As measured, InP (at photon energy equal to the band gap) is found to have a refractive index of 3.45.

As measured, Ba (at 633 nm) is found to have a refractive index of 1.09.

As measured, NaAlSiO4 (at 589 nm, nepheline (hexagonal), along c) is found to have a refractive index of 1.528.

As measured, MgF2 (at 546 nm) is found to have a refractive index of 1.385.

As measured, Dy3Al5O12 (Ia-3d, at 589 nm, garnet) is found to have a refractive index of 1.85.

Sm2Si2O7 (at 589 nm, greatest principal value) was studied experimentally, and its refractive index equals 1.775.

KNbO3 (at 1060 nm, orthorhombic perovskite, along c) was studied experimentally, and its refractive index equals 2.1196.

As measured, CsI (film, evaporated film, approximate) is found to have a refractive index of 1.9.

Pt (at 600 nm) was studied experimentally, and its refractive index equals 2.03.

As measured, CaWO4 (I41/a, along c) is found to have a refractive index of 1.934.

As measured, Si (at 400 nm) is found to have a refractive index of 5.67.

As measured, PbMoO4 (at 633 nm, in the basal plane) is found to have a refractive index of 2.386.